RuSb₂ is known to have an energy gap of 0.3 eV.

Cr₅Ru₃ is a metallic conductor, and has no energy gap.

The accepted value for the energy gap of RuSe₂ is around 0.9 eV.

With an energy gap of 0.8 eV, RuAs₂ is a semiconductor.